Laboratory data

Fe75P16B6Al3 (amorphous) by measurement -> magnetic order ferromagnetic
Mn5Ge2 (low-temperature phase of undetermined structure, annealed at about 770 K) by measurement -> magnetic order ferrimagnetic
ZrZn2 (itinerant) by measurement -> magnetic order ferromagnetic
MnAu (CsCl type, tetragonally distorted at room temperature) by measurement -> magnetic order antiferromagnetic
SrRuO3 (Pnma, orthorhombic perovskite) by measurement -> magnetic order ferromagnetic
Zn0.95Ni0.05O (ceramic, wurtzite, weak room-temperature ferromagnetism, sintered at 900 C, 298 K) by measurement -> magnetic order ferromagnetic
YBa2Cu3O6 (tetragonal, 1.3 K) by measurement -> magnetic order antiferromagnetic
SmAgSn (P63/mmc, CaIn2 type) by measurement -> magnetic order antiferromagnetic
MnTeO3 (orthorhombic high-pressure form, MnSeO3 type, with weak ferromagnetism) by measurement -> magnetic order antiferromagnetic
TbVO3 (C-type order of V moments) by measurement -> magnetic order antiferromagnetic
GdIrSi3 (Gd moments in basal plane) by measurement -> magnetic order antiferromagnetic
Fe7S8 (4c monoclinic pyrrhotite) by measurement -> magnetic order ferrimagnetic
TmPd2Ge (Pnma, Fe3C type) by measurement -> magnetic order antiferromagnetic
Cu2MnIn by measurement -> magnetic order ferromagnetic
Tm (unequal numbers of up and down spin layers) by measurement -> magnetic order ferrimagnetic
FeF3 (P6/mmm, hexagonal tungsten bronze) by measurement -> magnetic order antiferromagnetic
Tb(BrO3)3(H2O)9 by measurement -> magnetic order ferromagnetic
UPt3 (weak, small-moment order) by measurement -> magnetic order antiferromagnetic
Fe7S8 (monoclinic pyrrhotite, 300 K) by measurement -> magnetic order ferrimagnetic
GdFe2 (amorphous, sputtered) by measurement -> magnetic order ferrimagnetic
PrPbCoSbO6 (P21/c, polycrystal, double perovskite) by measurement -> magnetic order antiferromagnetic
Co (low temperature) by measurement -> magnetic order ferromagnetic
Fe17Th2 by measurement -> magnetic order ferromagnetic
Fe2O3 (hematite (alpha), with weak superimposed ferromagnetism) by measurement -> magnetic order antiferromagnetic